Reported measurements

In the laboratory, Si (for Re) shows a defect level above the valence band of 0.18 eV.
In the laboratory, GaAs (double donor, D+/D++ level, p-type, optical onset, for As antisite) shows a defect level above the valence band of 0.52 eV.
In the laboratory, C (diamond, acceptor, low B concentration, for B) shows a defect level above the valence band of 0.37 eV.
According to lab measurements, ZnO (wurtzite, acceptor, 1-/2- transition, approximate, for Zn vacancy) has a defect level above the valence band of 1 eV.
In the laboratory, ZnSe (substitutional Mn, optical threshold, for Mn) shows a defect level above the valence band of 0.65 eV.
In the laboratory, GaAs (hole trap in semi-insulating bulk or VPE material, tentative assignment, for Cr) shows a defect level above the valence band of 0.91 eV.
In the laboratory, GaAs (acceptor, Ga on As site, neutron-irradiated, for Ga antisite, 77 K) shows a defect level above the valence band of 0.2 eV.
In the laboratory, Ge (double acceptor, second level, doubly ionized Zn2-, substitutional, for Zn) shows a defect level above the valence band of 0.09 eV.
In the laboratory, Ge (substitutional, second of two acceptor levels, for Au) shows a defect level above the valence band of 0.5 eV.
According to lab measurements, Si (acceptor, substitutional, dilute limit, for In) has a defect level above the valence band of 0.16 eV.
In the laboratory, Si (donor, +/0 transition, for interstitial C) shows a defect level above the valence band of 0.27 eV.
In the laboratory, Ge (acceptor, thermal and optical values agree, for Au) shows a defect level above the valence band of 0.15 eV.